By experiment, one obtains for Ge (Fd-3m, diamond, 800 K) a linear thermal expansion coefficient of 7.9 10⁻⁶/K.
Measurements on SiO2 (quartz) yield a linear thermal expansion coefficient of 11 10⁻⁶/K.
By experiment, one obtains for LiAlSiO4 (beta eucryptite, in the basal plane) a linear thermal expansion coefficient of 8.21 10⁻⁶/K.
By experiment, one obtains for Be (along c, 773 K) a linear thermal expansion coefficient of 15.8 10⁻⁶/K.
Measurements on SiO2 (polycrystal, high quartz, 873 to 973 K) yield a linear thermal expansion coefficient of -0.1 10⁻⁶/K.
By experiment, one obtains for UO2 (1200 K) a linear thermal expansion coefficient of 12.35 10⁻⁶/K.
By experiment, one obtains for Li (273 to 451 K) a linear thermal expansion coefficient of 51.2 10⁻⁶/K.
By experiment, one obtains for SiO2 (amorphous) a linear thermal expansion coefficient of 0.55 10⁻⁶/K.
Measurements on Cu (mean over range, 253 to 373 K) yield a linear thermal expansion coefficient of 16.8 10⁻⁶/K.
By experiment, one obtains for LaCo0.9Ni0.1O3 (in air, oxygen-deficient (O3-delta), 1073 to 1273 K) a linear thermal expansion coefficient of 19.6 10⁻⁶/K.
Measurements on Fe (alpha (bcc), 293 to 373 K) yield a linear thermal expansion coefficient of 12.3 10⁻⁶/K.
Measurements on Ti (polycrystal, commercially pure, ASTM grade 3, 293 to 368 K) yield a linear thermal expansion coefficient of 8.6 10⁻⁶/K.